Experimental results

- Ho7FeI12 (R-3, 293 K): unit cell (experimental) a = 15.297 Å, c = 10.625 Å